{"formula": "BaSi2O5 (orthorhombic)", "source": "experimental", "unit cell": "b = 7.688 Å"}
{"formula": "Ba2FeSbO6 (3C ordered perovskite, high-pressure phase made at 65 kbar and 1000 C)", "source": "experimental", "unit cell": "a = 8.09 Å"}
{"formula": "K3P3O9 (P21/n setting)", "source": "experimental", "unit cell": "a = 11.074 Å, b = 11.965 Å, c = 7.35 Å"}
{"formula": "Co2.33Sb0.67O4 (Fd-3m, spinel)", "source": "experimental", "unit cell": "a = 8.523 Å"}
{"formula": "UO2 (298 K)", "source": "experimental", "unit cell": "a = 5.47 Å"}
{"formula": "CaTiO3 (orthorhombic perovskite)", "source": "experimental", "unit cell": "a = 5.404 Å, b = 5.488 Å, c = 7.663 Å"}
{"formula": "K2MoO4", "source": "experimental", "unit cell": "a = 12.348 Å, b = 6.081 Å, c = 7.538 Å"}
{"formula": "Lu (P63/mmc, hcp, 297 K)", "source": "experimental", "unit cell": "a = 3.505 Å, c = 5.549 Å"}
{"formula": "ICl (α)", "source": "experimental", "unit cell": "a = 12.6 Å, b = 4.38 Å, c = 11.9 Å"}
{"formula": "NbC0.884 (Fm-3m, NaCl type)", "source": "experimental", "unit cell": "a = 4.469 Å"}
{"formula": "PrNi2.67Sn5.44 (Im-3, GdNi2.67Sn5.44 type)", "source": "experimental", "unit cell": "a = 11.903 Å"}
{"formula": "UBe12.95Cu0.05 (as cast)", "source": "experimental", "unit cell": "a = 10.257 Å"}
{"formula": "Mg2SiO4 (forsterite, orthorhombic)", "source": "experimental", "unit cell": "a = 4.76 Å, b = 10.21 Å, c = 5.98 Å"}
{"formula": "LiFePO4 (powder, olivine)", "source": "experimental", "unit cell": "c = 4.691 Å"}
{"formula": "SrNb2O6 (monoclinic)", "source": "experimental", "unit cell": "a = 11.02 Å, b = 7.73 Å, c = 5.6 Å"}
{"formula": "NaHSeO3", "source": "experimental", "unit cell": "a = 21.98 Å, b = 5.791 Å, c = 10.28 Å"}
{"formula": "Sr(Fe0.5Os0.5)O3 (Fm-3m, (NH4)3FeF6 type)", "source": "experimental", "unit cell": "a = 7.85 Å"}
{"formula": "Sr2MnWO6 (cubic, (NH4)3FeF6 type)", "source": "experimental", "unit cell": "a = 8.01 Å"}
{"formula": "Lu (hcp)", "source": "experimental", "unit cell": "a = 3.516 Å, c = 5.57 Å"}
{"formula": "K2Zn2(SO4)3 (P213, langbeinite)", "source": "experimental", "unit cell": "a = 9.925 Å"}
{"formula": "C (graphite, rhombohedral (ABCABC stacking), hexagonal axes)", "source": "experimental", "unit cell": "a = 2.456 Å, c = 10.044 Å"}
{"formula": "Fe5Zn21 (D8_1-3)", "source": "experimental", "unit cell": "a = 8.98 Å"}
{"formula": "MnAs (NiAs type)", "source": "experimental", "unit cell": "a = 3.72 Å"}
{"formula": "CaCO3 (aragonite)", "source": "experimental", "unit cell": "a = 4.961 Å, b = 7.967 Å, c = 5.74 Å"}
{"formula": "FeNb2O6 (columbite)", "source": "experimental", "unit cell": "a = 14.238 Å, b = 5.73 Å, c = 5.082 Å"}
{"formula": "Na3Mg4AlSi8O22(OH)2 (eckermannite, synthetic)", "source": "experimental", "unit cell": "a = 9.762 Å, b = 17.892 Å, c = 5.284 Å"}
{"formula": "Fe(PO3)3 (C form)", "source": "experimental", "unit cell": "a = 10.633 Å, b = 19.108 Å, c = 9.437 Å"}
{"formula": "TiO (Fm-3m, B1)", "source": "experimental", "unit cell": "a = 4.177 Å"}
{"formula": "KPrSiS4 (monoclinic)", "source": "experimental", "unit cell": "a = 6.494 Å, b = 6.599 Å, c = 8.658 Å"}
{"formula": "Nd0.6Sr0.4Co0.5Mn0.5O3 (powder, orthorhombic GdFeO3-type perovskite, oxygen content 3-delta)", "source": "experimental", "unit cell": "a = 5.384 Å, b = 5.429 Å, c = 7.614 Å"}
{"formula": "CuIr2S4 (Fd-3m, cuproiridsite)", "source": "experimental", "unit cell": "a = 9.847 Å"}
{"formula": "Cs3V2O2F7 (P63/mmc, Cs3Fe2F9 type)", "source": "experimental", "unit cell": "a = 6.335 Å, c = 14.871 Å"}